## Nb (bcc)
Lab-measured results
elastic constant C44: 31 GPa

## KH2PO4 (I-42d, constant electric field, 298 K)
Lab-measured results
elastic constant C44: 12.7 GPa

## Fe2SiO4 (fayalite (olivine), adiabatic, recommended from several dynamic techniques, 298 K)
Lab-measured results
elastic constant C44: 32.3 GPa

## AlN (wurtzite)
Lab-measured results
elastic constant C44: 118 GPa

## ZnO (zincite, 298 K)
Lab-measured results
elastic constant C44: 44.1 GPa

## Pd (298 K)
Lab-measured results
elastic constant C44: 71.6 GPa

## Nb3Sn (24.5 at.% Sn, ultrasonic, 300 K)
Lab-measured results
elastic constant C44: 39.6 GPa

## PbS (galena, 298 K)
Lab-measured results
elastic constant C44: 23 GPa